composition, source, unit cell
"Gd (Im-3m, β, bcc)", experimental, a = 4.05 Å
FeZr3 (BRe3 type), experimental, "a = 3.342 Å, b = 10.99 Å, c = 8.81 Å"
"Cs2GeF6 (Fm-3m, I1_1)", experimental, a = 9.021 Å
Sn2Sb2Se5 (orthorhombic), experimental, "a = 35.08 Å, b = 25.87 Å, c = 4.09 Å"
LuCrO3 (orthorhombic), experimental, b = 5.499 Å
"LiEuS2 (Fm-3m, NaCl type, disordered cations, prepared at 500-700 C)", experimental, a = 5.572 Å
"PuO2F2 (R-3m, UO2F2 type)", experimental, "a = 4.154 Å, c = 15.84 Å"
AlAs (300 K), experimental, a = 5.661 Å
Cd10(VO4)6Cl2 (apatite), experimental, a = 10.13 Å
"Co2CrAl (Fm-3m, L21)", experimental, a = 5.74 Å
ZnRb(PO3)3 (orthorhombic), experimental, "a = 5.126 Å, b = 11.84 Å, c = 12.91 Å"
Pd11Sb2As2 (isomertieite), experimental, a = 12.283 Å
TlInAs2O7 (triclinic), experimental, "a = 7.827 Å, b = 8.625 Å, c = 10.494 Å"
"LaGa2.5Al1.5 (I4/mmm, BaAl4 type, approximate composition, end of homogeneity range)", experimental, "a = 4.29 Å, c = 11.09 Å"
PuSn3, experimental, a = 4.63 Å
NiSb (NiAs type), experimental, "a = 3.942 Å, c = 5.155 Å"
"Au4Al (A13, approximate composition)", experimental, a = 6.91 Å
Sb2S2O (kermesite), experimental, b = 8.19 Å
"CsPbBi3Se6 (α, orthorhombic)", experimental, "a = 23.564 Å, b = 4.21 Å, c = 13.798 Å"
"Mo3Pt2 (P63/mmc, ε', Mg3Cd type)", experimental, "a = 5.615 Å, c = 4.489 Å"
"V3Rh (Pm-3n, A15, quenched from 1200 C)", experimental, a = 4.767 Å
Cr2CoO4 (spinel), experimental, a = 8.336 Å
AmCoGa4 (YNiAl4 type), experimental, "a = 4.084 Å, b = 15.61 Å, c = 6.469 Å"
"MgPr (Pm-3m, B2 (CsCl type))", experimental, a = 3.88 Å